Reported measurements

formula, source, unit cell
"Mg2SiO4 (Fd-3m, ringwoodite (spinel), synthetic)", measured, a = 8.075 Å
InBr, measured, "a = 4.466 Å, b = 12.369 Å, c = 4.739 Å"
Pt2Al3 (hexagonal), measured, a = 4.209 Å
PrGaO3 (orthorhombic), measured, "a = 5.458 Å, b = 5.49 Å, c = 7.733 Å"
"CdDy (Pm-3m, CsCl type, 298 K)", measured, a = 3.716 Å
"Na2Ga2SnS6 (α, orthorhombic)", measured, b = 23.142 Å
Ni3P (tetragonal), measured, "a = 8.954 Å, c = 4.386 Å"
"U16O37 (γ-U3O7, tetragonal)", measured, "a = 5.407 Å, c = 5.497 Å"
"Ca4Fe2Mn0.5Ti0.5O9 (layered brownmillerite, average structure, average orthorhombic Amma cell)", measured, "a = 5.351 Å, b = 26.669 Å, c = 5.491 Å"
CoAsS (cobaltite), measured, "a = 5.583 Å, b = 5.589 Å, c = 5.581 Å"
"KC36 (stage 3, two-layer repeat)", measured, c = 24.2 Å
"CrBr3 (R-3, BiI3 type)", measured, a = 6.26 Å
YbRh3B2 (ErIr3B2 type), measured, "a = 5.355 Å, b = 9.28 Å, c = 3.09 Å"
"Bi2Sr2CaCu2O8 (I4/mmm, Bi2212, approximate, pseudo-tetragonal cell)", measured, a = 3.814 Å
"Dy (α, hP2, 298 K)", measured, "a = 3.591 Å, c = 5.65 Å"
"SrTiO3 (Pm-3m, cubic perovskite)", measured, a = 3.89 Å